Reported measurements

By experiment, one obtains for Ni (specific gravity) a density of 8.9 g/cm³.